Experimental results

formula	isomer shift (lab-measured) [mm/s]
Eu2S3 (against Eu2O3, for Eu, 298 K)	0.19
Os (36.2 keV line of 189Os, relative to 189Ir metal source, for Os)	-0.41
InSb (relative to Ni21Sn2B6 (Sn-121) source, for Sb, 80 K)	-1.7
YBa2(Cu0.985Fe0.015)3O7 (123, relative to α-Fe; doublet 3, octahedral site, 9% area; oxygen content 7-δ, for Fe, 298 K)	0.36
K2OsCl5N (69.6 keV line of 189Os, relative to 189Ir metal source, for Os)	0.006
Tb5Fe2B6 (vs alpha-Fe, Fe3 on R 6c site, for Fe, 80 K)	0.77
FeOOH (goethite, relative to alpha-Fe, for Fe, 298 K)	0.36
Fe5C2 (χ, against α-Fe; site with smallest field, for Fe, 298 K)	0.3
CsAuI3 (I4/mmm, distorted perovskite, Au(I) site, relative to metallic gold, for Au)	1.2
Lu2Fe14B (16k1 site, vs 57Co in Pd source, for Fe, 298 K)	-0.23
Sn3(PO4)2 (relative to SnO2, for Sn)	3.2
TeI4 (against 125I/Cu, for Te, 82 K)	1
Fe0.757Al0.243 (disordered bcc, mean, relative to alpha-Fe, disordered alloy, for Fe)	0.094
Fe(Fe(CN)6) (hexacyanide Fe site, relative to Fe metal, for Fe, 77 K)	-0.06
FeCO3 (siderite, against alpha-Fe; natural mineral in paleosol topsoil, for Fe, 85 K)	1.3
Sb2Te3 (relative to SnO2 (or CaSnO3) source, source also at 80 K, for Sb, 80 K)	-15
LiFeCo3TeO8 (spinel, relative to 125Sb in Cu, for Te, 77 K)	-0.97
FeSO4 (relative to iron metal, for Fe, 80 K)	1.4
AuSe (powder, α, against Pt metal source, Au(I) site, side-by-side doublet fit, for Au)	0.82
TeO2 (125Te, against ZnTe, for Te)	0.78
FeOOH (Pnma, goethite (α), relative to alpha-Fe, for Fe, 300 K)	0.39
Fe9O3(Si6O17)(OH)5 (P21/c, deerite, vs alpha-Fe; Fe2+ doublet with splitting 2.35; natural sample, minor Mg, Al, for Fe, 375 K)	1.1
FeOOH (α, relative to sodium nitroprusside, for Fe, 300 K)	0.7
EuPd2Si2 (151Eu, against 151Sm2O3 source at 292 K, for Eu, 292 K)	-8.1